Values from experiment

## ZnSe (highest experimental value, Hall, 77 K)
Measured results
electron mobility: 7000 cm²/(V s)

## Ba8Al15Si31 (298 K)
Measured results
electron mobility: 7.4 cm²/(V s)

## ZnO (film, 2.6e+18 carriers per cm³, n-type, PLD film on sapphire, deposited at 750 C, in the basal plane, Hall, 300 K)
Measured results
electron mobility: 28.8 cm²/(V s)

## Au (Hall)
Measured results
electron mobility: 33 cm²/(V s)

## VO2 (low-temperature semiconducting, just below the 340 K transition, along rutile c axis, along c, Hall)
Measured results
electron mobility: 0.5 cm²/(V s)

## VO2 (semiconducting phase, Hall)
Measured results
electron mobility: 0.5 cm²/(V s)

## Al0.5Ga0.5As0.04Sb0.96 (film, 2e+16 carriers per cm³, Te-doped n-type, highest obtained, uncorrected for multiband conduction, Hall, 77 K)
Measured results
electron mobility: 4150 cm²/(V s)

## Ga2O3 (β)
Measured results
electron mobility: 184 cm²/(V s)

## ZnO (P63mc, film, 8.4e+18 carriers per cm³, wurtzite, undoped n-type, polycrystalline MOCVD film, Hall)
Measured results
electron mobility: 3.2 cm²/(V s)

## Bi2S3 (polycrystal, 3.8e+19 carriers per cm³, orthorhombic, doped with 0.5 wt% SnCl4, n-type, about 92% dense, approximate value, Hall, 298 K)
Measured results
electron mobility: 31 cm²/(V s)

## Sn (Fd-3m, α, 77 K)
Measured results
electron mobility: 144000 cm²/(V s)

## ZnO (film, 8.8e+20 carriers per cm³, Si-doped, 8.0 at.%, Hall)
Measured results
electron mobility: 14.8 cm²/(V s)

## ZnSe (F-43m, zincblende, high purity, 300 K)
Measured results
electron mobility: 600 cm²/(V s)

## CdS (P63mc, wurtzite)
Measured results
electron mobility: 200 cm²/(V s)

## CdO (298 K)
Measured results
electron mobility: 100 cm²/(V s)

## GaN (wurtzite)
Measured results
electron mobility: 1000 cm²/(V s)